SnTe is a narrow-gap material. Its bandgap is 0.18 eV.

The bandgap of Bi2Te3 is 0.15 eV.

Another example is ZnCd4Te5, with a bandgap of 1.64 eV.

With a bandgap of 0.48 eV, In4Te3 is a narrow-gap material.